Laboratory data

Experiment gives GaSb (direct, 300 K) a band gap of 0.68 eV.